Experimental results

[experimental] Al0.48In0.52As (p-type, with Pt): Schottky barrier for holes = 0.724 eV
[experimental] GaS (with Au): Schottky barrier for holes = 0.75 eV
[experimental] CuInSe2 (I-42d, chalcopyrite, effective barrier height, with Al): Schottky barrier for holes = 0.8 eV
[experimental] Si (p-type, with CoSi2): Schottky barrier for holes = 0.43 eV